Measured properties

Eu0.6Gd0.4Se (151Eu, Eu2+, against Eu2O3, for Eu, 298 K) was studied experimentally, and its isomer shift equals -12.2 mm/s.
As measured, FeO (relative to stainless steel, second-order Doppler shift included, for Fe) is found to have an isomer shift of 1.24 mm/s.
NdIr2 (against V(Os) source, for Ir) was studied experimentally, and its isomer shift equals 0.87 mm/s.
SrFe6Cr6O19 (2b site, relative to Rh, paramagnetic, for Fe, 489 K) was studied experimentally, and its isomer shift equals 0.03 mm/s.
As measured, YBa2Cu2.95Fe0.05O7 (relative to bcc Fe; component D-3 (Cu2 site); oxygen-loaded at 723 K, oxygen content 7-x, for Fe, 298 K) is found to have an isomer shift of 0.27 mm/s.
As measured, Eu2SiO4 (151Eu, Eu2+, against Eu2O3, for Eu, 298 K) is found to have an isomer shift of -11.56 mm/s.
Fe3O4 (powder, magnetite, spinel, against alpha-Fe, A site, prepared from ferrous sulfate, for Fe) was studied experimentally, and its isomer shift equals 0.28 mm/s.
CuCrSnS4 (relative to BaSnO3 source, for Sn) was studied experimentally, and its isomer shift equals 1.25 mm/s.
Eu1.5Y0.5PdSi3 (against SmF3 source, R1 site, for Eu, 2 K) was studied experimentally, and its isomer shift equals -8.6 mm/s.
SnO (film, α, relative to BaSnO3; annealed at 200 C, film also contains SnO2, for Sn, 295 K) was studied experimentally, and its isomer shift equals 2.7 mm/s.
BaSn2O(OH)4 (relative to alpha-Sn, for Sn) was studied experimentally, and its isomer shift equals 0.41 mm/s.
Fe2Br2(NO)4 (relative to sodium nitroprusside, for Fe, 80 K) was studied experimentally, and its isomer shift equals 0.67 mm/s.
Fe (fcc, coherent fcc precipitates in Cu; relative to alpha-Fe, for Fe, 298 K) was studied experimentally, and its isomer shift equals -0.1 mm/s.
YBa2Cu2.95Fe0.05O7 (relative to bcc Fe; component D-2 (Cu1 site); slow-cooled in air from 1193 K, oxygen content 7-x, for Fe, 298 K) was studied experimentally, and its isomer shift equals 0 mm/s.
FeSiO3 (pyroxene, against Fe metal; octahedral Fe2+, smaller-splitting site, for Fe, 298 K) was studied experimentally, and its isomer shift equals 1.13 mm/s.
FeCr2S4 (thiospinel, centre shift vs Fe, tetrahedral Fe2+, main component, for Fe, 298 K) was studied experimentally, and its isomer shift equals 0.59 mm/s.
SnO2 (amorphous, relative to CaSnO3 at room temperature, for Sn, 300 K) was studied experimentally, and its isomer shift equals 0.13 mm/s.
Fe0.941O (Fm-3m, NaCl structure, relative to stainless steel, for Fe, 300 K) was studied experimentally, and its isomer shift equals 1.15 mm/s.
As measured, InP (vs CuI; dilute 129I impurity from implanted 129mTe, after laser annealing, probably substitutional site, for I, 4.2 K) is found to have an isomer shift of -0.53 mm/s.
Fe0.05Ta0.95S2 (P-3m1, powder, 1T, relative to Fe metal, for Fe, 298 K) was studied experimentally, and its isomer shift equals 0.56 mm/s.
As measured, Fe2O3 (R-3c, α, relative to sodium nitroprusside, for Fe, 300 K) is found to have an isomer shift of 0.61 mm/s.
Cr0.2Co0.3Zn0.5Fe2O4 (Fd-3m, spinel, against metallic iron, octahedral B site, for Fe, 298 K) was studied experimentally, and its isomer shift equals 0.178 mm/s.
As measured, Mg0.914Fe0.076Al1.999O4 (Fd-3m, spinel, vs room-temperature alpha-iron; Fe2+, larger-splitting doublet; quenched from 1000 C, for Fe, 160 K) is found to have an isomer shift of 1.05 mm/s.
Ca2Fe1.7Mn0.3Si5O14(OH) (babingtonite, relative to Fe; octahedral Fe3+, for Fe, 298 K) was studied experimentally, and its isomer shift equals 0.41 mm/s.
SrTiO3 (dilute Fe4+ impurity, as-doped crystal, vs sodium nitroprusside, for Fe) was studied experimentally, and its isomer shift equals 0.15 mm/s.
As measured, Ca2.8Fe0.7Al1.3Si3O12 (Ia-3d, garnet, relative to Fe; octahedral Fe3+, for Fe, 298 K) is found to have an isomer shift of 0.39 mm/s.
Al2Au (relative to Au metal, for Au, 4.2 K) was studied experimentally, and its isomer shift equals 7.1 mm/s.
As measured, Na2MnFeF7 (relative to 57Co-Pd, two Fe sites unresolved, for Fe, 297 K) is found to have an isomer shift of 0.263 mm/s.
Sb2O3 (relative to SnO2 (or CaSnO3) source, source also at 80 K, for Sb, 80 K) was studied experimentally, and its isomer shift equals -11.4 mm/s.
YbH2 (relative to TmAl2 source, 170Yb, for Yb) was studied experimentally, and its isomer shift equals -0.11 mm/s.
Mg (dilute 197Au impurity in the host lattice, against metallic gold, for Au) was studied experimentally, and its isomer shift equals 6.3 mm/s.
H4Fe(CN)6 (relative to metallic iron, for Fe, 300 K) was studied experimentally, and its isomer shift equals -0.142 mm/s.